The band gap of Hg3Mg5 is 0 eV, as it is metallic. The conduction band of magnesium orthosilicate (Mg2SiO4) lies approximately 8.7 eV above its valence band.